Values from experiment

Task: give the experimental result for Zr0.97Y0.06O2.03 (ceramic, tetragonal, 3 mol% Y2O3, for O).
Answer: activation energy of ionic conduction 0.77 eV

Q: What activation energy of ionic conduction has been measured for KCl (low-temperature range, from ln(sigma) vs 1/T, 523 to 723 K)?
A: 0.99099 eV.

Q: What activation energy of ionic conduction has been measured for Ba(N3)2 (along perpendicular to (100), 353 to 403 K)?
A: 0.56 eV.

Task: give the experimental result for Al(OH)3 (protonic, anomalous region II just before dehydration, H2-saturated Pd electrodes, for H).
Answer: activation energy of ionic conduction 1.65 eV

Task: give the experimental result for Na3PS4 (polycrystal, solution-synthesised, heat-treated at 260 C, for Na).
Answer: activation energy of ionic conduction 0.395 eV

Q: What activation energy of ionic conduction has been measured for ZnSO4 (powder, pressed powder, 777 to 1034 K)?
A: 1.28 eV.

Q: What activation energy of ionic conduction has been measured for Li1.2Al0.2Ti1.8(PO4)3 (NaSICON, for Li)?
A: 0.29 eV.